## LaCeFe14B
Measured results
Curie temperature: 487 K

## FeF2 (amorphous, film, approximate; onset of amorphous ferromagnetism or spin freezing)
Measured results
Curie temperature: 21 K

## Ni50.6Mn28.1Ga21.3
Measured results
Curie temperature: 370 K

## Ho1.2Mo6S8 (Chevrel phase, re-entrant, superconductivity lost below this)
Measured results
Curie temperature: 0.65 K

## NdOs4Sb12 (Im-3, filled skutterudite)
Measured results
Curie temperature: 0.93 K

## Eu8Ga15Ge29.5 (type-I clathrate)
Measured results
Curie temperature: 36 K

## MnSi (P213, film, B20, film on Si(111) by flash-lamp annealing)
Measured results
Curie temperature: 41 K

## Pd0.98Gd0.02
Measured results
Curie temperature: 1.5 K

## GdFe10.4W0.8Mo0.8 (I4/mmm, ThMn12 type)
Measured results
Curie temperature: 550 K

## Pt0.992Co0.008 (polycrystal, magnetic ordering temperature, approximate)
Measured results
Curie temperature: 3.1 K

## CeSi1.83
Measured results
Curie temperature: 5.5 K

## Y3Fe5O12 (garnet)
Measured results
Curie temperature: 559 K

## YFe11TiC0.9
Measured results
Curie temperature: 678 K

## VPt3 (I4/mmm, TiAl3 type, atomically ordered)
Measured results
Curie temperature: 210 K

## SmFe2Co8SiC0.5 (I41/amd, polycrystal, BaCd11 type)
Measured results
Curie temperature: 660 K

## Gd4Sb1.5Bi1.5
Measured results
Curie temperature: 290 K

## Pd94Fe6
Measured results
Curie temperature: 173 K

## Co2Mn0.5Fe0.5Ga
Measured results
Curie temperature: 990 K

## Sr2FeMoO6 (perovskite, approximate)
Measured results
Curie temperature: 415 K

## Ca2FeReO6 (double perovskite)
Measured results
Curie temperature: 525 K

## FePt3 (film, chemically disordered, approximate, disordered by ion irradiation)
Measured results
Curie temperature: 400 K

## LaFe11.4Si1.6 (Fm-3c, NaZn13 type)
Measured results
Curie temperature: 209 K

## TbAl2 (in 19 kOe field)
Measured results
Curie temperature: 121 K

## Fe75B20Zr5 (amorphous)
Measured results
Curie temperature: 569 K